Measured properties

- Eu (3d5/2, for Eu): core-level binding energy (experimental) 1127.5 eV
- Th (4p1/2, for Th): core-level binding energy (experimental) 1168 eV
- Sc (L3 (2p3/2), relative to Fermi level, for Sc): core-level binding energy (experimental) 398.4 eV
- Mo (N1, for Mo): core-level binding energy (experimental) 62 eV
- NaAlSi2O6(H2O) (analcime, 1s, Si/Al 1.8, for O): core-level binding energy (experimental) 531.45 eV
- Co (3p, for Co): core-level binding energy (experimental) 58.9 eV
- Te (4d, for Te): core-level binding energy (experimental) 40 eV
- C (graphite, C 1s, sp2 component, for C): core-level binding energy (experimental) 284.3 eV